Measured properties

In the laboratory, FeAl2(PO4)2(OH)2(H2O)6 (at 589 nm, vauxite, middle principal value) shows a refractive index of 1.555.

In the laboratory, Na2SO4(H2O)10 (at 589 nm, mirabilite, least principal value) shows a refractive index of 1.394.

According to lab measurements, NaAl(CO3)(OH)2 (at 589 nm, dawsonite, greatest principal value) has a refractive index of 1.596.

In the laboratory, Mg2Al4Si5O18 (at 589 nm, α-indialite (high-temperature hexagonal, beryl type), in the basal plane) shows a refractive index of 1.528.

In the laboratory, CaFe3O(Si2O7)(OH) (at 589 nm, ilvaite, natural mineral, reported values vary, greatest principal value) shows a refractive index of 1.925.

In the laboratory, Ca6Si3O12(H2O)2 (at 589 nm, middle principal value) shows a refractive index of 1.65.

In the laboratory, ZnAl2O4 (Fd-3m, at 589 nm, spinel, artificial) shows a refractive index of 1.805.

According to lab measurements, FeSO4(OH)(H2O)2 (Pnma, at 589 nm, parabutlerite, least principal value) has a refractive index of 1.598.

In the laboratory, K2Cr2O7 (at 589 nm, α, least principal value) shows a refractive index of 1.7202.

According to lab measurements, SiC (at 1150 nm) has a refractive index of 2.576.

According to lab measurements, As2S3 (amorphous, at 1550 nm, approximate value) has a refractive index of 2.4.

In the laboratory, SiO2 (at 589 nm, low cristobalite (tetragonal), along c) shows a refractive index of 1.484.

In the laboratory, Ru (at 443 nm, in the basal plane) shows a refractive index of 2.99.

According to lab measurements, EuS (Fm-3m, at the 4f-5d absorption edge) has a refractive index of 2.42.

In the laboratory, CsThF5 (at 589 nm, greatest principal value) shows a refractive index of 1.544.

According to lab measurements, Na0.2Ca0.8Al1.8Si2.2O8 (at 589 nm, bytownite, greatest principal value) has a refractive index of 1.579.

In the laboratory, BaFe2Si2O7 (P21/c, at 589 nm, andremeyerite, natural crystal, minor Mn and Mg, middle principal value) shows a refractive index of 1.74.

According to lab measurements, SiO2 (at 589 nm, keatite, along c, 293 K) has a refractive index of 1.513.

In the laboratory, VO(OH)2 (C2/c, at 589 nm, duttonite, middle principal value) shows a refractive index of 1.9.

According to lab measurements, NH4V(SO4)2(H2O)12 (at 589 nm, alum) has a refractive index of 1.475.

In the laboratory, CsHo(SO4)2(H2O)4 (P21/c, at 435 nm, greatest principal value) shows a refractive index of 1.564.

According to lab measurements, Ca2B14O23(H2O)8 (at 589 nm, ginorite, greatest principal value) has a refractive index of 1.577.

According to lab measurements, Na2Fe(SO4)2(OH)(H2O)3 (at 589 nm, sideronatrite, least principal value) has a refractive index of 1.508.

According to lab measurements, CaTiSiO5 (at 589 nm, titanite, yellow light, greatest principal value) has a refractive index of 2.054.